composition & method & spontaneous polarisation [μC/cm²] \\
\hline
CaB3O4(OH)3(H2O) (colemanite) & experiment & 0.65 \\
KH2AsO4 (saturation value) & experiment & 5 \\